Reported measurements

Ba0.917Ca0.083TiO3 (ceramic, poled ceramic, low signal, 298 K) | experimental | piezoelectric coefficient d33 149 pC/N
Pb(Zr0.52Ti0.48)O3 (ceramic, morphotropic phase boundary composition) | experimental | piezoelectric coefficient d33 223 pC/N
Bi0.38Sc0.38Pb0.62Ti0.62O3 (ceramic, rhombohedral perovskite) | experimental | piezoelectric coefficient d33 290 pC/N
NaNO2 (orthorhombic) | experimental | piezoelectric coefficient d33 1.6 pC/N
BaTiO3 (hydrothermal, grain size 1-2 um) | experimental | piezoelectric coefficient d33 460 pC/N
Pb(Zn0.3067Nb0.6133Ti0.08)O3 (rhombohedral, poled along the measured direction, along [111]) | experimental | piezoelectric coefficient d33 82 pC/N
Na0.423Bi0.423Ba0.054Sr0.1TiO3 (ceramic) | experimental | piezoelectric coefficient d33 82 pC/N
Pb(Mg0.2233Nb0.4467Ti0.33)O3 (along [110]) | experimental | piezoelectric coefficient d33 590 pC/N